Reported measurements

| compound | thermal conductivity [W/(cm K)], measured |
|---|---|
| SiC (4H, heavily nitrogen-doped n-type substrate, along c, 298 K) | 3.3 |
| BeO (1600 K) | 0.21 |
| Pt (1400 K) | 0.75 |
| InAs (lattice part, 300 K) | 0.273 |
| WC (simple hexagonal) | 1.21 |
| La (300 K) | 0.14 |
| Nb (2200 K) | 0.815 |
| InAs (undoped or lightly doped, 298 K) | 0.273 |
| ZrH1.5 (delta (fcc), 779.2 K) | 0.211 |
| La (polycrystal, 273.2 K) | 0.131 |
| LiF (plastically deformed 4.2%, heat flow perpendicular to edge dislocations, 80.2 K) | 1.32 |
| ZrO2 (ceramic, 1273 K) | 0.023 |
| Cd (P63/mmc, hcp, along a) | 1.04 |
| Ta (2973 K) | 0.67 |
| Al (purity at least 99.9%, 18 K) | 63.5 |
| AlN (substrate, typical value) | 2.3 |
| BeO (ceramic, 573 K) | 0.838 |
| Si (lattice part, 77 K) | 15 |
| BeO | 2.36 |
| S (orthorhombic, in the basal plane, 81 K) | 0.0068 |
| Au (at least 99.9% pure, 1000 K) | 2.78 |
| NbC0.808 (ceramic, pressed and sintered, 298.2 K) | 0.102 |
| Al2O3 (R-3c, corundum, ruby, about 0.05 wt% Cr2O3, 77 K) | 10 |
| SiC (4H or 6H substrate, polytype not distinguished) | 3.8 |
| TaC (ceramic, hot-pressed, density 13.87 g/cm3, scattered data, 810.4 K) | 0.356 |
| Al2O3 (ceramic, 99.7 grade) | 0.35 |
| Mg (at least 99.9% pure, 800 K) | 1.46 |
| PbSe (lattice part, 298 K) | 0.017 |
| Ag0.942Pt0.058 (10 wt% Pt) | 1.42 |
| Au (293 K) | 2.973 |
| Sn (white, 300 K) | 0.67 |
| Y (hexagonal, 298 K) | 0.12 |